Ytterbium has no forbidden gap: it is a metal.

The forbidden gap of yttrium tetraboride (YB4) is 0 eV, as it is metallic.